Laboratory data

Task: give the experimental result for Pr2(SO4)3(H2O)8 (C2/c, at 589 nm, monoclinic).
Answer: refractive index 1.5494

Task: give the experimental result for Si (at 999308 nm, at 300 GHz, resistivity 2000 ohm cm, 298 K).
Answer: refractive index 3.417

Q: What refractive index has been measured for CaMgSi2O6 (at 589 nm, diopside, least principal value)?
A: 1.6765.

Q: What refractive index has been measured for LiF (Fm-3m, NaCl type)?
A: 1.3915.

Task: give the experimental result for NH4In(SO4)2(H2O)12 (at 486.1 nm, alum).
Answer: refractive index 1.4723

Task: give the experimental result for CaB6O10(H2O)4 (P21/c, at 589 nm, nobleite, middle principal value).
Answer: refractive index 1.52

Q: What refractive index has been measured for CdSe (at 1529.5 nm, hexagonal, 6mm, along c)?
A: 2.5059.

Task: give the experimental result for CoTh(NO3)6(H2O)8 (at 589 nm, least principal value).
Answer: refractive index 1.521

Task: give the experimental result for KCaCl3 (Pnma, at 589 nm, chlorocalcite, middle principal value).
Answer: refractive index 1.568

Q: What refractive index has been measured for (ZrO2)0.8893(Yb2O3)0.1107?
A: 2.05.

Q: What refractive index has been measured for CaSO4(H2O)2 (at 535 nm, gypsum, least principal value, 285 K)?
A: 1.5231.

Task: give the experimental result for KAl2OH(PO4)2(H2O)2 (at 589 nm, least principal value).
Answer: refractive index 1.562

Task: give the experimental result for TiO2 (Pbca, brookite).
Answer: refractive index 2.64

Q: What refractive index has been measured for InBO3 (at 589 nm, least principal value)?
A: 1.776.

Q: What refractive index has been measured for ZnS (at 10600 nm, wurtzite, along c, 293 K)?
A: 2.219.

Q: What refractive index has been measured for KAlSi3O8 (at 589 nm, adularia, natural, 92.8 mol% Or, 6.6% Ab, least principal value)?
A: 1.519.

Q: What refractive index has been measured for NH4NO3 (at 589 nm, ammonia-niter, orthorhombic, least principal value)?
A: 1.413.

Task: give the experimental result for Mn5(VO4)2(OH)4 (at 589 nm, greatest principal value).
Answer: refractive index 1.81

Q: What refractive index has been measured for Na2Mg4Mn12As2Si12O43(OH)6 (at 589 nm, johninnesite, greatest principal value)?
A: 1.6999.

Q: What refractive index has been measured for CaTiO3 (at 590 nm, perovskite, orthorhombic, middle principal value)?
A: 2.34.

Task: give the experimental result for FeCO3 (at 589 nm, siderite, natural mineral, in the basal plane).
Answer: refractive index 1.875

Task: give the experimental result for BaMgF4 (at 530 nm, along b).
Answer: refractive index 1.45

Q: What refractive index has been measured for Rb (at 454.6 nm)?
A: 0.137.

Q: What refractive index has been measured for BaF2 (at 270 nm, thin-film databook value)?
A: 1.51.

Q: What refractive index has been measured for MnSiO3 (at 589 nm, rhodonite, least principal value)?
A: 1.733.

Q: What refractive index has been measured for NaBePO4 (at 671 nm, beryllonite, greatest principal value)?
A: 1.56.

Task: give the experimental result for NiSiF6(H2O)6 (at 589 nm, greatest principal value).
Answer: refractive index 1.4066

Q: What refractive index has been measured for Mg3Si4O10(OH)2 (C2/c, at 589 nm, talc, middle principal value)?
A: 1.589.

Q: What refractive index has been measured for KB5O8(H2O)4 (at 600 nm, along a, 298 K)?
A: 1.4859.

Task: give the experimental result for SiO2 (Fd-3m, at 589 nm, high cristobalite (cubic)).
Answer: refractive index 1.479

Task: give the experimental result for KCl (at 2700 nm).
Answer: refractive index 1.474

Q: What refractive index has been measured for Mg3Si2O5(OH)4 (at 589 nm, serpentine, mineral, anisotropic)?
A: 1.55.